Sn (α, 300 K) by measurement -> electron mobility 1400 cm²/(V s)
C (diamond, intrinsic) by measurement -> electron mobility 1945 cm²/(V s)
EuB6 (3.5e+19 carriers per cm³, Hall, 100 to 150 K) by measurement -> electron mobility 300 cm²/(V s)
ZnO (film, 1e+17 carriers per cm³, n-type, grown at 40 mTorr oxygen on sapphire, Hall, 300 K) by measurement -> electron mobility 16.1 cm²/(V s)